formula & method & density [g/cm³] \\
\hline
BaMg0.5Re0.5O3 (perovskite, from unit-cell volume) & experiment & 7.31 \\
AgNO2 (Imm2) & experiment & 4.453 \\
Ca10(SiO4)3(SO4)3(OH)2 (hydroxylellestadite, hexagonal) & experiment & 3.018 \\
ZnCO3 (R-3c, smithsonite, given as specific gravity) & experiment & 4.4 \\